Task: give the experimental result for ZnO (film, ALD film, surface not stated clean).
Answer: work function 4.85 eV

Q: What work function has been measured for Ni (film, as evaporated, unsintered)?
A: 5.03 eV.

Task: give the experimental result for ZrO2 (effective work function, 2000 K).
Answer: work function 4.2 eV

Task: give the experimental result for Nb (Im-3m, bcc).
Answer: work function 3.99 eV

Task: give the experimental result for Ta (Im-3m, (110) face, bcc, mean of published values).
Answer: work function 4.76 eV

Q: What work function has been measured for Ta ((110) face)?
A: 4.8 eV.

Task: give the experimental result for Pt ((111) face).
Answer: work function 5.8 eV

Q: What work function has been measured for Pd?
A: 5.1 eV.